Values from experiment

## Be (amorphous, film, vapor-quenched at low temperature, amorphous-like)
Experimental results
superconducting temperature: 8 K

## AlSr2Ca1.5Y0.5Cu3O9 (tetragonal)
Experimental results
superconducting temperature: 78 K

## YBa2Cu3O6.8 (powder, oxygen content approximate, annealed at 500 C and quenched)
Experimental results
superconducting temperature: 85 K

## DyBa2Cu3O6.9 (approximate, nominal value for the series, oxygen content about 6.9)
Experimental results
superconducting temperature: 92 K

## PdH0.92
Experimental results
superconducting temperature: 4.8 K

## Au0.65Pt0.35Te2 (P-3m1, CdI2 type)
Experimental results
superconducting temperature: 4 K

## TmBa2Cu3O7 (orthorhombic YBa2Cu3O7 type, zero resistance, oxygen content 7-y)
Experimental results
superconducting temperature: 91.2 K

## Sn (tetragonal)
Experimental results
superconducting temperature: 3.72 K

## PbGd0.2Mo6S8 (Chevrel)
Experimental results
superconducting temperature: 14.4 K

## HgBa2CuO4 (zero pressure)
Experimental results
superconducting temperature: 96 K

## Nb0.87Ta0.13
Experimental results
superconducting temperature: 8.15 K

## Nb0.85Rh1.15 (orthorhombic)
Experimental results
superconducting temperature: 3 K

## Bi (film, approximate, thin film)
Experimental results
superconducting temperature: 6 K

## Mo2Tc3
Experimental results
superconducting temperature: 13.5 K

## YBa2Cu3O7 (oxygen-deficient)
Experimental results
superconducting temperature: 95 K

## Mo3P
Experimental results
superconducting temperature: 5.31 K

## TlBaSrCa2Cu3O9 (1223, oxygen-deficient, O9-delta)
Experimental results
superconducting temperature: 116 K

## Nb3Al (amorphous or highly disordered)
Experimental results
superconducting temperature: 2 K

## K3C60 (powder)
Experimental results
superconducting temperature: 19.3 K

## Ba0.6K0.4Fe2As2
Experimental results
superconducting temperature: 38 K

## YBa2Cu3O7 (onset, zero field, melt-textured bulk)
Experimental results
superconducting temperature: 93.4 K

## Si0.206V0.794 (Pm-3n, A15)
Experimental results
superconducting temperature: 14.5 K

## Nb3In0.5Zr0.5 (Pm-3n, Cr3Si type)
Experimental results
superconducting temperature: 6.4 K

## EuBa2Cu3O7.01 (orthorhombic 1-2-3, onset)
Experimental results
superconducting temperature: 92 K

## Bi2Sr2CaCu2O8 (Bi-2212, prepared at 840 C in air)
Experimental results
superconducting temperature: 73.5 K

## Nb3Sn0.9Al0.1 (Pm-3n, A15)
Experimental results
superconducting temperature: 18.6 K

## Cu2Mo6S8 (PbMo6S8 type)
Experimental results
superconducting temperature: 10.8 K

## Ti0.5Nb0.3Ta0.2 (bcc, quenched alloy, approximate value)
Experimental results
superconducting temperature: 9.1 K

## TaNb2HfZrTi (Im-3m, polycrystal, bcc, 50% resistivity drop, arc-melted)
Experimental results
superconducting temperature: 7.85 K

## FeSe (monolayer, single layer on SrTiO3 substrate, from superconducting gap)
Experimental results
superconducting temperature: 60 K

## Pb0.55Bi0.45 (metastable intermediate phase, transformation at 85 K)
Experimental results
superconducting temperature: 7.7 K

## PbMo6S8 (Chevrel)
Experimental results
superconducting temperature: 15.6 K